Reported measurements

compound	hyperfine field (measured) [kOe]
YFe2 (amorphous, mean field, for Fe, 5 K)	233
Na2MnFeF7 (Fe site 2, for Fe, 74 K)	374
Co2CrGa (Co site, low temperature, field is negative, for Co)	35.8
NiTiO3 (dilute Fe probe, for Fe, 4.2 K)	91
Eu0.6Gd0.4FeO3 (for Fe, 298 K)	502.7
Fe (field opposite to magnetization, for Fe)	333
Ni (at 61Ni, for Ni, 4.2 K)	77
Fe3C (powder, cementite, approximate, component in ball-milled iron powder, for Fe)	208